Values from experiment

When Bi2O3 (298 K) is measured, the standard entropy is 36 cal/(mol K).
Researchers measured Ca3(PO4)2 (low-temperature (SOL-A), 298 K) and found that its standard entropy is 56.4 cal/(mol K).
Researchers measured CaCO3 (Pnma, aragonite, 298 K) and found that its standard entropy is 21.46 cal/(mol K).
When Gd2O3 (Sc2O3 type, 298 K) is measured, the standard entropy is 36 cal/(mol K).
Researchers measured FeCl2 (lawrencite, 298 K) and found that its standard entropy is 28.19 cal/(mol K).
Researchers measured UB4 (298 K) and found that its standard entropy is 17 cal/(mol K).
Researchers measured K (298.16 K) and found that its standard entropy is 15.262 cal/(mol K).
Researchers measured UO3 (298 K) and found that its standard entropy is 23.57 cal/(mol K).
Researchers measured Rb2SiO3 (298 K) and found that its standard entropy is 36.2 cal/(mol K).
When CuSO4(H2O)5 (298 K) is measured, the standard entropy is 70.2 cal/(mol K).
When MgOHCl (298 K) is measured, the standard entropy is 19.8 cal/(mol K).
When Pb4SiO6 (crystalline, 298 K) is measured, the standard entropy is 77.6 cal/(mol K).
When YbC2 (298.15 K) is measured, the standard entropy is 19 cal/(mol K).
When TlI (II, 298 K) is measured, the standard entropy is 29.4 cal/(mol K).
Researchers measured Hg2Cl2 (298 K) and found that its standard entropy is 46.4 cal/(mol K).
When Na2S (298 K) is measured, the standard entropy is 23.4 cal/(mol K).